Values from experiment

When CuIn0.84Ga0.16Se2 (film, solar cell absorber, nominal Ga/(In+Ga), Cu-poor) is measured, the band gap is 1.07 eV. When Sr14GaAs11 is measured, the band gap is 1.44 eV. When PbSe (77 K) is measured, the band gap is 0.18 eV. When SmS (black (semiconducting), approximate) is measured, the band gap is 0.1 eV. When GaN (P63mc, wurtzite, direct, recommended value, 0 K) is measured, the band gap is 3.51 eV. Researchers measured SnS (orthorhombic, distorted NaCl, direct, 300 K) and found that its band gap is 1.09 eV. Researchers measured C (diamond, 0 K) and found that its band gap is 5.51 eV. When As (amorphous, 300 K) is measured, the band gap is 1.18 eV. Researchers measured CdS (n-type, approximate) and found that its band gap is 2.42 eV. Researchers measured PbS (direct, at L point, 300 K) and found that its band gap is 0.41 eV. Researchers measured InP (zincblende) and found that its band gap is 1.35 eV. Researchers measured ZnGeN2 (film, 298 K) and found that its band gap is 3.3 eV.